{"formula": "Cr (at 10000 nm)", "source": "measured", "refractive index": 11}
{"formula": "Al2O3 (R-3c, sapphire, typical value, along c)", "source": "measured", "refractive index": 1.76}
{"formula": "PtBr2I2 (at 589 nm, middle principal value)", "source": "measured", "refractive index": 2.09}
{"formula": "Na3HP2O6(H2O)9 (at 671 nm, middle principal value)", "source": "measured", "refractive index": 1.4705}
{"formula": "KI (at 589 nm, cubic)", "source": "measured", "refractive index": 1.6664}
{"formula": "Ca(UO2)2(PO4)2(H2O)11 (I4/mmm, at 589 nm, autunite, water content 10-12 H2O, in the basal plane)", "source": "measured", "refractive index": 1.577}
{"formula": "NaCl (at 5300 nm)", "source": "measured", "refractive index": 1.517}
{"formula": "MnF2 (at 589 nm, orthorhombic high-temperature modification, least principal value)", "source": "measured", "refractive index": 1.484}
{"formula": "KH2AsO4", "source": "measured", "refractive index": 1.567}
{"formula": "NaCa2Al5Si5O20(H2O)6 (at 589 nm, thomsonite, least principal value)", "source": "measured", "refractive index": 1.52}
{"formula": "Hf (at 476.8 nm, in the basal plane)", "source": "measured", "refractive index": 2.54}
{"formula": "Sc2O3 (ceramic, at 532 nm)", "source": "measured", "refractive index": 2.01}